- FeBe2 (P63/mmc, MgZn2 type): unit cell (lab-measured) a = 4.212 Å, c = 6.834 Å
- Cr0.2Ni0.7Fe2.1O4 (Fd-3m, powder, spinel): unit cell (lab-measured) a = 8.345 Å